Laboratory data

formula & method & melting point [K] \\
\hline
BBr3 (triple point) & experiment & 227.31 \\
Sn (tetragonal) & experiment & 505.1 \\
NaBr & experiment & 1028 \\
Na2B8O13 & experiment & 1085 \\
CO (solid, triple point) & experiment & 68.14 \\
Ti & experiment & 1953 \\
Fe3O4 & experiment & 1870 \\
HgIn2Se4 & experiment & 1100 \\
AgGaS2 & experiment & 1238 \\
H2O (ice Ih) & experiment & 273.15 \\
SnCl2(H2O)2 (monoclinic) & experiment & 311 \\
Ar (solid, triple point, 516.5 mm Hg) & experiment & 83.85 \\
AgInS2 & experiment & 1150 \\
Rb (I) & experiment & 312 \\
Zn (hcp) & experiment & 692.65 \\
ZnSnAs2 (F-43m, sphalerite, high-temperature form) & experiment & 1050 \\
Al22.667O28N4 (approximate; nominal composition, x typically 1) & experiment & 2420 \\
RbI & experiment & 911 \\
MoC & experiment & 2970 \\
Fe2Nb (P63/mmc, C14, congruent) & experiment & 1914 \\
Mo5Si3 & experiment & 2463 \\
PtF6 (bcc) & experiment & 334.8 \\
MoSi2 (β) & experiment & 2303 \\
MgBr2 & experiment & 984.15 \\
Si5O4Br12 & experiment & 191 \\
H2SO4(H2O) & experiment & 281.69 \\
As (at 28 atm) & experiment & 1090 \\
Fe & experiment & 1806 \\
TiN & experiment & 3228 \\
DyCrO3 (Pnma, orthorhombic) & experiment & 2610 \\
Tb (bcc) & experiment & 1629 \\
Pu (approximate) & experiment & 911 \\